Experiments find that HfCr2 (P63/mmc, MgZn2 type (C14)) has a unit cell of a = 5.072 Å, c = 8.226 Å. Experiment gives K2PbCo(NO2)6 a unit cell of a = 10.4 Å. Experiment gives Ca2Al2SiO7 (P-421m, gehlenite) a unit cell of a = 7.68 Å, c = 5.06 Å. Experiments find that Ca2Sm8Si6O26 (apatite) has a unit cell of a = 9.44 Å, c = 6.93 Å. Experiment gives Fe6Ge6Li (P6/mmm, hexagonal) a unit cell of a = 8.744 Å, c = 8.033 Å. Experiment gives Al(SO4)(OH)(H2O)3 (riotintoite) a unit cell of a = 5.6 Å, b = 7.45 Å, c = 7.671 Å. Experiments find that Mg (hexagonal) has a unit cell of a = 3.202 Å. Experiment gives Ba(In0.5Os0.5)O3 (Fm-3m, (NH4)3FeF6 type ordered perovskite) a unit cell of a = 8.224 Å.